Measured properties

Co64V15Si9Al12 (Fm-3m, powder, L2_1, 298 K) by measurement -> unit cell a = 5.696 Å
AlP (cubic) by measurement -> unit cell a = 5.451 Å
Ba(Tl0.5Ta0.5)O3 (perovskite, (NH4)3FeF6 structure) by measurement -> unit cell a = 8.42 Å
Cs2NaYF6 (Fm-3m, cubic elpasolite) by measurement -> unit cell a = 9.056 Å
YAl (B33) by measurement -> unit cell a = 3.871 Å, b = 11.599 Å, c = 4.396 Å
AlZr3 (Pm-3m, L1_2) by measurement -> unit cell a = 4.37 Å
GaN (P63mc, wurtzite, along a) by measurement -> unit cell a = 3.189 Å
Ho2Co7B3 (P6/mmm, 298 K) by measurement -> unit cell c = 12.85 Å
Al2O3 (γ, spinel-related subcell) by measurement -> unit cell a = 7.9 Å
NaCl (equals 2d spacing of (200)) by measurement -> unit cell a = 5.641 Å
Cs7.8Si136 (Fd-3m, powder, clathrate-II) by measurement -> unit cell a = 14.673 Å
Al3Cr5S12 (Fd-3m, powder, spinel) by measurement -> unit cell a = 9.893 Å
NaAlSi2O6(H2O) (Ia-3d, analcime (disordered), minor Ca and K substitution for Na) by measurement -> unit cell a = 13.73 Å
Li2BaSnS4 (tetragonal) by measurement -> unit cell a = 6.774 Å, c = 8.185 Å
HfO2 (monoclinic) by measurement -> unit cell a = 5.117 Å
CuCo2O4 (Fd-3m, spinel) by measurement -> unit cell a = 8.039 Å
Ho2Ni3B6 (298 K) by measurement -> unit cell c = 3.474 Å
TlCl (298 K) by measurement -> unit cell a = 3.842 Å
ThPb3 (Pm-3m, powder, L12) by measurement -> unit cell a = 4.855 Å
Fe2CsP5O16 by measurement -> unit cell a = 7.53 Å, b = 9.378 Å, c = 10.209 Å
CrB (orthorhombic) by measurement -> unit cell a = 2.966 Å
Ge (P41212, γ, tP12, metastable, recovered to atmospheric pressure from above 12 GPa, 298 K) by measurement -> unit cell a = 5.93 Å, c = 6.98 Å
Cu2GeS3 (diamond-like) by measurement -> unit cell a = 5.32 Å, c = 10.41 Å
LaAlO3 (pseudo-cubic perovskite, pseudo-cubic lattice parameter) by measurement -> unit cell a = 3.79 Å
Ag3AuS2 (r, tetragonal) by measurement -> unit cell a = 9.75 Å, c = 9.85 Å
SrSm2Se4 (I-43d, Th3P4 type) by measurement -> unit cell a = 8.931 Å
Se (P3121, α (trigonal, metallic), average of several determinations, 298 K) by measurement -> unit cell a = 4.365 Å, c = 4.958 Å
Gd2(MoO4)3 (monoclinic, 298 K) by measurement -> unit cell a = 7.58 Å, b = 11.44 Å, c = 11.42 Å
LaFe0.75Mo0.25O3 (orthorhombic) by measurement -> unit cell a = 5.594 Å, b = 5.636 Å, c = 7.94 Å
B13O2 by measurement -> unit cell a = 5.37 Å, c = 12.31 Å
H3PO4 (monoclinic, 298 K) by measurement -> unit cell a = 5.78 Å
Sr14AlSb11 (tetragonal, 298 K) by measurement -> unit cell a = 17.542 Å, c = 23.33 Å